For CuInTe2, the band gap is 0.95 eV.

For In2Se3 (R3m), the band gap is approximately 1.35 eV.

For In2Mo15Se19, the band gap is zero.

What is the band gap of Hf2InC? It has none, as it is a metal.